formula	linear thermal expansion coefficient (lab-measured) [10⁻⁶/K]
UO2 (on heating, 1073 to 1473 K)	13
KAl2(AlSi3O10)(OH)2 (muscovite, along c, 293 to 1073 K)	13.8
U	14.8
B4C	5.6
Ni2SiO4 (olivine, along b, 300 K)	8.9
Au (298 K)	14.22
Fe (bcc (alpha), 298 K)	11.7
Cd (273 to 373 K)	29.7
Al (average value)	23.6
B2O3 (amorphous, glass)	15
BaB2O4 (β, at 273 or 293 K, along c)	36
W (fibre, 50-500 um diameter)	5
AlN (P63mc, wurtzite, 298 to 1273 K)	5.64
U (along b, 298 to 573 K)	-3.5
Fe0.1Zr0.9V1.6P0.4O7 (cubic, nominal composition, oxygen vacancies likely, high-temperature range)	-3.22
Cu (polycrystal, oxygen-free copper, 99.9%, typical wrought, 293 to 373 K)	17